Measurements on P (black phosphorus, photon energy 1.3-3.2 meV, along a) yield an electron mass of 1.03 m_e.

Measurements on AlAs (density-of-states, per valley, 300 K) yield an electron mass of 0.34 m_e.

Measurements on PbSe (transverse, 298 K) yield an electron mass of 0.05 m_e.

Measurements on TlS (I4/mcm, tetragonal) yield an electron mass of 0.07 m_e.

Measurements on PbS (low temperature, transverse) yield an electron mass of 0.1 m_e.

Measurements on SiC (P63mc, 6H, conductivity) yield an electron mass of 0.57 m_e.

Measurements on Cd3P2 (P42/nmc, tetragonal) yield an electron mass of 0.05 m_e.

Measurements on ZnSe (298 K) yield an electron mass of 0.14 m_e.

Measurements on ZnSe (cyclotron mass at 117 meV photon energy) yield an electron mass of 0.141 m_e.

Measurements on InAs (5.3e+18 carriers per cm³, n-type, degenerate, optical mass at Fermi level) yield an electron mass of 0.06 m_e.

By experiment, one obtains for ZnO (P63mc, wurtzite, isotropic) an electron mass of 0.28 m_e.

By experiment, one obtains for InAs an electron mass of 0.026 m_e.

Measurements on SiC (F-43m, 3C, transverse, 45 K) yield an electron mass of 0.247 m_e.

Measurements on CdS (hexagonal) yield an electron mass of 0.2 m_e.

By experiment, one obtains for InP (conduction band edge at Gamma, liquid-helium temperature) an electron mass of 0.077 m_e.

By experiment, one obtains for PbS (7.6e+19 carriers per cm³, density-of-states, n-type, 1% Sb-doped, 298 K) an electron mass of 0.57 m_e.

Measurements on PbS (band edge, transverse, 4 K) yield an electron mass of 0.08 m_e.

By experiment, one obtains for GaN (P63mc, wurtzite, along c) an electron mass of 0.2 m_e.

Measurements on PbSe (Fm-3m, NaCl structure, L-point valley, band-edge mass, longitudinal) yield an electron mass of 0.0685 m_e.

Measurements on SnO2 (directional mass, in the basal plane) yield an electron mass of 0.3 m_e.

By experiment, one obtains for InP (F-43m, zincblende, Gamma valley, 300 K) an electron mass of 0.077 m_e.

By experiment, one obtains for InSb (cubic, Gamma valley, low temperature) an electron mass of 0.0135 m_e.

By experiment, one obtains for GaAs (band edge) an electron mass of 0.07 m_e.

By experiment, one obtains for Ru2Si3 (Pbcn, orthorhombic, derived from temperature dependence of transport) an electron mass of 3.9 m_e.

Measurements on GaP (conductivity mass, X minimum) yield an electron mass of 0.32 m_e.

By experiment, one obtains for SiC (P63mc, 4H, in the basal plane, 298 K) an electron mass of 0.42 m_e.

By experiment, one obtains for Ge (band curvature, transverse, 298 K) an electron mass of 0.0815 m_e.

Measurements on GaSb (Γ valley, 298 K) yield an electron mass of 0.04 m_e.

Measurements on Ge (n-type, unirradiated, longitudinal, 4.2 K) yield an electron mass of 1.58 m_e.

By experiment, one obtains for CdS (lightly doped, 300 K) an electron mass of 0.21 m_e.

Measurements on InAs0.1Sb0.9 (film, 3.4e+18 carriers per cm³, heavily doped, vapor deposited, 300 K) yield an electron mass of 0.031 m_e.

By experiment, one obtains for Si (band curvature mass, transverse, 298 K) an electron mass of 0.192 m_e.